Values from experiment

When Bi2Sr2Ca2Cu3O10 (zero-resistance temperature, oxygen content nominal) is measured, the superconducting temperature is 110 K.

Researchers measured LaMo6S8 (hR15 (Mo6PbS8 type)) and found that its superconducting temperature is 7.1 K.

Researchers measured YBa2Cu3O6.9 (powder, onset, oxygen content estimated, minor secondary phases) and found that its superconducting temperature is 91.79 K.

When ErRh1.1Sn3.6 (upper critical temperature, reentrant) is measured, the superconducting temperature is 1.36 K.

Researchers measured CeIrIn5 (P4/mmm, HoCoGa5 type) and found that its superconducting temperature is 0.4 K.

Researchers measured Nb3Al (Pm-3n, film, A15) and found that its superconducting temperature is 16.7 K.

When Nb3Sn (film, highly disordered, sputtered at low table temperature) is measured, the superconducting temperature is 2.9 K.

When YBa2Cu3O7 (Y-123, highest reported, nominal oxygen content) is measured, the superconducting temperature is 92 K.

Researchers measured Nb0.3Ti0.7 and found that its superconducting temperature is 9.2 K.

Researchers measured Nb0.75Zr0.25 and found that its superconducting temperature is 10.6 K.

When La1.85Sr0.15CuO4 (x approximately 0.15) is measured, the superconducting temperature is 39 K.

When (Mo0.5Ru0.5)80P20 (amorphous, zero field) is measured, the superconducting temperature is 5.4 K.